[experimental] AsSbS3 (P21/c, getchellite): density = 3.92 g/cm³
[experimental] Na9.36Si136 (Fd-3m, powder, type II clathrate, X-ray density from lattice constant): density = 2.146 g/cm³
[experimental] ZnS (P63mc, wurtzite 2H, X-ray density): density = 4.09 g/cm³
[experimental] GePd2 (P-62m, Fe2P type): density = 10.69 g/cm³
[experimental] UO2Cl2: density = 5.43 g/cm³
[experimental] Ca3Cr2(SiO4)3 (Ia-3d, uvarovite): density = 3.895 g/cm³
[experimental] Bi6Te2O13 (pingguite, measured specific gravity): density = 8.44 g/cm³
[experimental] (Na0.82K0.18)2Ca(CO3)2 (Cmc21, nyerereite): density = 2.541 g/cm³
[experimental] AgBa4Ga5As8 (orthorhombic, calculated from X-ray cell): density = 5.679 g/cm³
[experimental] DyAl2: density = 5.965 g/cm³
[experimental] CuFeS2 (chalcopyrite, specific gravity): density = 4.3 g/cm³
[experimental] Er2O2S: density = 8.16 g/cm³